Values from experiment

Experiment gives C (Fd-3m, diamond, specific gravity, natural) a density of 3.5 g/cm³. Experiments find that Ag2BaSiSe4 (tetragonal, calculated from X-ray cell) has a density of 5.6 g/cm³. Experiment gives MnO(OH) a density of 4.1 g/cm³. Experiment gives S (α, 293 K) a density of 2 g/cm³.